Measured properties

Experiment gives Al2O3 (film, 50 nm ALD film on 4H-SiC, Ar pre-bake, likely contaminated interface, annealed 500 C, 298 K) a static permittivity of 7.4. Experiment gives KNbO3 (approximate value, 293 K) a static permittivity of 700. Experiments find that Na0.47Bi0.47Ba0.06TiO3 (approximate bulk value, 298 K) has a static permittivity of 1900. Experiment gives NaNO2 (small AC field, along c, 298 K) a static permittivity of 8.